| formula | optical gap [eV], lab-measured |
|---|---|
| CdS0.64Te0.36 (film, direct, co-sputtered, optical absorption) | 1.8 |
| SnO2 (film, undoped, nebulized spray pyrolysis, 80 nm grains) | 3.51 |